Ge3Rh5
Energy gap: 0 eV

GeSe2
Energy gap: 2.5 eV